Values from experiment

composition	unit cell (experimental)
TiO (monoclinic, ordered vacancies, monoclinic angle is gamma (unique axis c))	a = 5.855 Å, b = 9.34 Å, c = 4.14 Å
NiSbS (P213, ullmannite)	a = 5.94 Å
Na3NbO4 (monoclinic)	c = 5.73 Å
C (film, graphite, polycrystalline few-layer film on 3C-SiC/Si(111), approximate)	a = 2.5 Å
GaSe (P63/mmc, β)	a = 3.759 Å, c = 16.04 Å
In (tetragonal)	a = 4.58 Å
Cl (oC8, 113 K)	a = 6.24 Å, b = 4.48 Å, c = 8.26 Å
YOs4P12 (Im-3, filled skutterudite)	a = 8.062 Å
Bi2Te3 (R-3m, tetradymite, 298 K)	a = 4.38 Å, c = 30.45 Å
NiK(PO3)3 (R3)	a = 10.09 Å, c = 6.975 Å
HgIn2Te4 (I-42m, defect stannite, 298 K)	a = 6.17 Å, c = 12.3 Å
KMg3AlSi3O10F2 (fluorophlogopite 3T)	a = 5.31 Å, c = 29.943 Å
V(PO3)3 (C form)	a = 10.615 Å, b = 19.095 Å, c = 9.432 Å
Y2O2S (P-3m1, La2O3 type)	a = 3.78 Å, c = 6.56 Å
CW2 (cubic fcc)	a = 4.25 Å
Pd3Zr (hP16)	a = 5.61 Å